Laboratory data

compound	density (measured) [g/cm³]
Be2SiO4 (phenakite, greenish-blue coloured gem stone)	3
SiC (3C)	3.21
Li2Se (Fm-3m, CaF2 type)	2.91
BiMnO3 (perovskite, from unit-cell volume)	8.43
AlN (ceramic, substrate ceramic)	3.25
CePO4 (P21/c, monazite)	5.23
SrTb2S4 (Pnma, CaFe2O4 type)	5.16
Nd (double hexagonal close packed)	6.9
Sr4OBr6 (hexagonal, directly measured density)	4.38
Sr3Se(GeOSe3) (orthorhombic)	4.846
CaCl2 (293 K)	2.3
LaF3 (P-3c1, hexagonal)	5.936
V2O3 (R-3c, corundum, given as specific gravity)	4.87
HgAl2Te4 (defect chalcopyrite structure uncertain)	5.81
InSe (R3m, rhombohedral)	5.59
Na0.2Mn0.2Ti0.8F3 (R-3c, rhombohedral)	3.035